Experiment gives Mg2SiO4 (Fd-3m, spinel, isotropic aggregate (VRH), 298 K) a longitudinal speed of sound of 9.8 km/s.